Reported measurements

composition & method & refractive index \\
\hline
SnI4 (at 589 nm, 298 K) & experiment & 2.106 \\
GeAs4Se5 (amorphous, film, at 1240 nm, annealed at 180 C) & experiment & 2.662 \\
KI (at 2000 nm, cubic, 298 K) & experiment & 1.631 \\
KMgCl3(H2O)6 (at 589 nm, carnallite, middle principal value, 298 K) & experiment & 1.475 \\
La(PO3)3 (amorphous, at 546.06 nm, melt-quenched glass) & experiment & 1.6 \\
ZrSiO4 (I41/amd, at 589.3 nm, zircon, in the basal plane) & experiment & 1.926 \\
K2UO2(SO4)2(H2O)2 (Pnma, greatest principal value) & experiment & 1.575 \\
CaSO4(H2O)2 (C2/c, at 589 nm, gypsum, greatest principal value) & experiment & 1.529 \\
Ca3(SiO3OH)2(H2O)2 (at 589 nm, afwillite, greatest principal value) & experiment & 1.631 \\
Co (at 500 nm) & experiment & 1.93 \\
(Pb3MgNb2O9)0.23333(PbTiO3)0.3 (ceramic, at 633 nm) & experiment & 2.598 \\
AlSb (near band-gap wavelength) & experiment & 3.4 \\